[experimental] Ca4Al2O6(ClO3)2(H2O)10 (at 589 nm, in the basal plane): refractive index = 1.52
[experimental] As20Ge20S60 (amorphous, film, at 632.8 nm, before light exposure): refractive index = 2.393
[experimental] H2O (ice, visible spectrum, relative to air): refractive index = 1.31
[experimental] ZrO2: refractive index = 2.17
[experimental] CaF2 (at 300 nm, cubic, 298 K): refractive index = 1.454
[experimental] Al2O3 (at 589 nm, γ): refractive index = 1.73
[experimental] Fe2O3 (at 589 nm, 298 K): refractive index = 3.01
[experimental] W (at 633 nm): refractive index = 3.64
[experimental] BaB2O4 (β, along c): refractive index = 1.542
[experimental] Te (at 5300 nm, interpolated between measured wavelengths, in the basal plane): refractive index = 4.856
[experimental] CsI (Pm-3m, at 656 nm, β, CsCl type): refractive index = 1.7784
[experimental] Al2O3 (at 589 nm, 6-coordinate polymorph): refractive index = 1.766
[experimental] Fe2O3 (R-3c, at 760 nm, hematite, relative to air, along c): refractive index = 2.69
[experimental] KCl (at 59.32 nm): refractive index = 1.06
[experimental] Si (amorphous, at 365 nm): refractive index = 3.9
[experimental] KMg2B11O19(H2O)9 (at 589 nm, kaliborite, greatest principal value): refractive index = 1.549
[experimental] NH4LiSO4 (red light, middle principal value): refractive index = 1.437
[experimental] CdS (film, at 10000 nm): refractive index = 2.26
[experimental] KFe2(PO4)2OH(H2O)2 (at 589 nm, leucophosphite, monoclinic): refractive index = 1.721
[experimental] SiO2 (amorphous, at 660 nm, fused silica): refractive index = 1.455
[experimental] Fe2(SO4)3(H2O)11 (P-1, at 589 nm, quenstedtite, greatest principal value): refractive index = 1.594
[experimental] GaAs (at 4000 nm): refractive index = 3.3025
[experimental] SiO2 (at 589.3 nm, quartz, relative to air, along c, 298 K): refractive index = 1.5533
[experimental] AlF3 (at 589 nm, middle principal value): refractive index = 1.376
[experimental] CdS (at 589 nm, along c): refractive index = 2.519
[experimental] K2Cu(SO4)2(H2O)6 (at 589 nm, cyanochroite, least principal value): refractive index = 1.4836
[experimental] Mg(OH)2 (at 589 nm, in the basal plane): refractive index = 1.559
[experimental] KFe2OH(PO4)2(H2O)2 (at 589 nm, least principal value): refractive index = 1.706
[experimental] Pd (at 886 nm): refractive index = 2.34
[experimental] GaP (at 1550 nm): refractive index = 3.05
[experimental] BiFeO3 (film, at 1550 nm, polycrystalline film, 298 K): refractive index = 2.91
[experimental] FeF3 (at 589 nm, in the basal plane): refractive index = 1.541